## CoAs (CoP type)
Measured results
melting point: 1180 °C

## Eu
Measured results
melting point: 825 °C

## BeI2
Measured results
melting point: 488 °C

## O2 (solid)
Measured results
melting point: -218.4 °C

## Cs0.7K0.3Cl (solid solution at melting minimum)
Measured results
melting point: 610 °C

## Gd(NO3)3(H2O)6 (triclinic)
Measured results
melting point: 91 °C

## ZrC (Fm-3m, B1)
Measured results
melting point: 3535 °C

## LiCl (α)
Measured results
melting point: 606 °C

## CF4
Measured results
melting point: -185 °C

## Th
Measured results
melting point: 1756 °C

## Co2Zr
Measured results
melting point: 1580 °C

## Pd0.45Ni0.55 (minimum melting point of solid solution series)
Measured results
melting point: 1237 °C

## SrO (Fm-3m, B1)
Measured results
melting point: 2665 °C

## MgAl2O4 (spinel)
Measured results
melting point: 2150 °C

## Cs2SnAs2S9 (orthorhombic)
Measured results
melting point: 350 °C

## MgCr2O4 (picrochromite)
Measured results
melting point: 2390 °C

## NaNO3
Measured results
melting point: 312 °C

## FeSO4(H2O)7 (copperas)
Measured results
melting point: 64 °C

## Al2O3
Measured results
melting point: 2030 °C

## Ag8SiSe6
Measured results
melting point: 985 °C

## TiN (Fm-3m, B1, approximate)
Measured results
melting point: 3255 °C

## S (α-orthorhombic, metastable, to equilibrium liquid)
Measured results
melting point: 110.4 °C

## Cu (commercial purity, approximate)
Measured results
melting point: 1080 °C

## Pb4La2O7 (congruent)
Measured results
melting point: 1225 °C